Measurements on TlCdF3 (Pm-3m, perovskite (cubic), from room-temperature elastic constants, Hill average, elastic, 298 K) yield a Debye temperature of 228.1 K.